Laboratory data

compound	unit cell (experimental)
Ir2P (cubic)	a = 5.546 Å
NdFe11Ti (I4/mmm, polycrystal, ThMn12 type, melt-spun at 47 m/s, partly amorphous sample)	a = 8.542 Å